LiTaO3 ((0001) face, long edge of indenter along [01-10], along [01-10], 298 K) was studied experimentally, and its Knoop hardness equals 7.6 GPa.

As measured, (ZrO2)0.972(Y2O3)0.028 (ceramic, sintered, density 5.853 g/cm3) is found to have a Knoop hardness of 10.5 GPa.

C (Fd-3m, (111) face, diamond, type II, 1 kg load, along [110], 298 K) was studied experimentally, and its Knoop hardness equals 75 GPa.

Al2O3 (R-3c, corundum, white electrofused abrasive grain, 99.78 wt% Al2O3) was studied experimentally, and its Knoop hardness equals 20.5 GPa.

Si3N4 (ceramic, hot-pressed) was studied experimentally, and its Knoop hardness equals 17.2 GPa.

CaF2 (Fm-3m, fluorite) was studied experimentally, and its Knoop hardness equals 1.75 GPa.

B4C (ceramic, 0.1 kg load, grain size 10-15 um) was studied experimentally, and its Knoop hardness equals 27.5 GPa.

As measured, B4C (carbon-rich boron carbide) is found to have a Knoop hardness of 30 GPa.

Zn (P63/mmc, hcp, minimum over indenter orientations and crystal faces) was studied experimentally, and its Knoop hardness equals 0.15 GPa.

As measured, BN (F-43m, polycrystal, cubic, approximate, 298 K) is found to have a Knoop hardness of 40 GPa.

As measured, BaTiO3 (polycrystal, poled, long indent axis parallel to poling direction, load 0.25-1 N, grain size about 60 um) is found to have a Knoop hardness of 4.69 GPa.

As measured, Al2O3 is found to have a Knoop hardness of 20.6 GPa.

Al2O3 (ceramic, 137.3 N load, single indentation, no surface spalling, AD995 alumina) was studied experimentally, and its Knoop hardness equals 12.2 GPa.

As measured, SiC (ceramic, 300 g load, mixed 4H/6H, powder with 1.69 wt% O) is found to have a Knoop hardness of 23.98 GPa.

SiC (ceramic, 6H, commercial SiC-N, 0.17 wt% N, 0.56 wt% O) was studied experimentally, and its Knoop hardness equals 20.3 GPa.

As measured, Al2O3 (hexagonal, minimum over indenter orientations and crystal faces) is found to have a Knoop hardness of 14 GPa.

Al2O3 (R-3c, corundum, approximate guide value, abrasive grain) was studied experimentally, and its Knoop hardness equals 20 GPa.

BN ((111) face, cubic, along [1-10]) was studied experimentally, and its Knoop hardness equals 39.45 GPa.

As measured, BN (cubic, HK0.1 load) is found to have a Knoop hardness of 47 GPa.

As measured, Al6Si2O13 (ceramic, mullite, 600 g load, intermediate grain size, annealed) is found to have a Knoop hardness of 10.2 GPa.

BaTiO3 (polycrystal, poled, long indent axis normal to poling direction, load 0.25-1 N, grain size about 60 um) was studied experimentally, and its Knoop hardness equals 4.42 GPa.

As measured, B4C (ceramic, hot pressed) is found to have a Knoop hardness of 28.4 GPa.

CrB2 (hexagonal) was studied experimentally, and its Knoop hardness equals 21.1 GPa.

ZrO2 was studied experimentally, and its Knoop hardness equals 11.6 GPa.